Measured properties

| composition | superconducting temperature [K], experimental |
|---|---|
| Nb3Sn | 18.1 |
| NbN | 14.7 |
| Sm1.2Mo6S8 (hR15) | 2.9 |
| Ga (II', metastable, after pressure of at least 35 kbar removed) | 7.5 |
| Mo | 0.92 |
| Be (bulk) | 0.026 |
| MgB2 (approximate) | 39 |
| Y0.7Ca0.3Ba2Cu3O6.85 (approximate, offset of a broadened resistive transition) | 20 |